Task: give the experimental result for VCl3 (293 K).
Answer: density 2.82 g/cm³

Task: give the experimental result for SiC (β).
Answer: density 3.208 g/cm³